{"formula": "Zn5(CO3)2(OH)6 (C2/m, at 589 nm, hydrozincite, least principal value)", "source": "lab-measured", "refractive index": 1.64}
{"formula": "HfO2 (film, plasma-grown film of density 7.85 g/cm3)", "source": "lab-measured", "refractive index": 2}
{"formula": "KHCO3 (P21/c, at 486.1 nm, kalicinite, greatest principal value)", "source": "lab-measured", "refractive index": 1.581}
{"formula": "Ca(NO3)2(H2O)4 (at 589 nm, greatest principal value)", "source": "lab-measured", "refractive index": 1.504}
{"formula": "KCu3(SO4)2OCl (Pna21, at 589 nm, kamchatkite, greatest principal value)", "source": "lab-measured", "refractive index": 1.759}
{"formula": "Si (at 10000 nm, cubic)", "source": "lab-measured", "refractive index": 3.4}
{"formula": "SiO2 (at 2053.1 nm, α-quartz, along c, 298 K)", "source": "lab-measured", "refractive index": 1.5282}
{"formula": "Cr2O3 (R-3c, at 589 nm, eskolaite, average of ordinary and extraordinary indices)", "source": "lab-measured", "refractive index": 2.5}
{"formula": "Au (film, at 1000 nm, 298 K)", "source": "lab-measured", "refractive index": 0.179}
{"formula": "NaBePO4 (at 671 nm, beryllonite, least principal value)", "source": "lab-measured", "refractive index": 1.5492}
{"formula": "BeO (at 589 nm, hexagonal, along c, 298 K)", "source": "lab-measured", "refractive index": 1.733}
{"formula": "NH4H2PO4 (typical value, in the basal plane)", "source": "lab-measured", "refractive index": 1.522}
{"formula": "LiNbO3 (at 750 nm, in the basal plane)", "source": "lab-measured", "refractive index": 2.2632}
{"formula": "Mg2Al4O6SiO4 (at 589 nm, sapphirine, middle principal value)", "source": "lab-measured", "refractive index": 1.712}
{"formula": "Ni3(AsO4)2(H2O)8 (C2/m, at 589 nm, annabergite, least principal value)", "source": "lab-measured", "refractive index": 1.622}
{"formula": "RbF (extrapolated to infinite wavelength)", "source": "lab-measured", "refractive index": 1.389}
{"formula": "Ge (transparent region)", "source": "lab-measured", "refractive index": 4}
{"formula": "FeSO4(H2O)7 (at 589 nm, monoclinic)", "source": "lab-measured", "refractive index": 1.48}
{"formula": "MnSO4(H2O)5 (P-1, at 589 nm, jokokuite, middle principal value)", "source": "lab-measured", "refractive index": 1.51}
{"formula": "As40S15Se45 (amorphous, film, at 632.8 nm, after halogen lamp exposure)", "source": "lab-measured", "refractive index": 2.991}
{"formula": "Cu (at 5500 nm)", "source": "lab-measured", "refractive index": 3.16}
{"formula": "CaSO4(H2O)2 (at 535 nm, gypsum, least principal value, 378 K)", "source": "lab-measured", "refractive index": 1.5209}
{"formula": "K2Zn(SO4)2(H2O)6 (at 656 nm, greatest principal value)", "source": "lab-measured", "refractive index": 1.494}
{"formula": "LiNbO3 (at 3390 nm, in the basal plane)", "source": "lab-measured", "refractive index": 2.136}